Measured properties

| compound | unit cell, experimental |
|---|---|
| NaMnPO4 (powder, natrophilite) | a = 10.518 Å, b = 6.314 Å, c = 4.987 Å |
| K2Li2.9Na1.7Ca0.7(H2O)1.3(OH)2Be6P6O24 (P63, tiptopite) | a = 11.655 Å, c = 4.692 Å |
| Pd3H4 (tP4) | a = 2.896 Å, c = 3.33 Å |
| KAlSi3O8 (orthoclase, monoclinic) | a = 8.562 Å, b = 12.996 Å, c = 7.193 Å |
| Bi2WO6 (russellite) | a = 5.437 Å, b = 16.43 Å, c = 5.458 Å |
| KCl (internal calibration standard) | a = 6.293 Å |
| Re2P (PbCl2 type) | a = 10.04 Å, b = 5.54 Å, c = 2.939 Å |
| TbFeO3 (orthorhombic perovskite) | a = 5.326 Å, b = 5.602 Å, c = 7.635 Å |